Experimental results

- Sr (273 K): thermal conductivity (lab-measured) 36.4 W/(m K)
- Al6Si2O13 (mullite, 293 K): thermal conductivity (lab-measured) 6.07 W/(m K)
- BN (hexagonal, bulk, in the basal plane, 298 K): thermal conductivity (lab-measured) 390 W/(m K)
- Fe (Im-3m, α): thermal conductivity (lab-measured) 80.2 W/(m K)
- Y3Al5O12 (ceramic): thermal conductivity (lab-measured) 14.1 W/(m K)
- Y3Al5O12 (garnet, 1273 K): thermal conductivity (lab-measured) 3 W/(m K)
- GaAs (typical value): thermal conductivity (lab-measured) 46 W/(m K)
- Pr (total, at twice the Debye temperature): thermal conductivity (lab-measured) 12 W/(m K)
- Al2O3 (ceramic, 99.6% Al2O3 substrate, 293 K): thermal conductivity (lab-measured) 34.7 W/(m K)
- BN (polycrystal, hexagonal, pyrolytic BN, textured, along c, 298 K): thermal conductivity (lab-measured) 1.7 W/(m K)
- Zn (approximate value): thermal conductivity (lab-measured) 120 W/(m K)
- BaTiO3 (ceramic): thermal conductivity (lab-measured) 3 W/(m K)
- Al2O3 (R-3c, ceramic, α, purity 99-99.7 wt%, density 3.6-3.85 g/cm3, 298 K): thermal conductivity (lab-measured) 30.4 W/(m K)
- MgAl2O4 (ceramic, spinel, 1473 K): thermal conductivity (lab-measured) 5.5 W/(m K)
- Ce (total, at twice the Debye temperature): thermal conductivity (lab-measured) 12 W/(m K)
- ZrC (cubic): thermal conductivity (lab-measured) 20.5 W/(m K)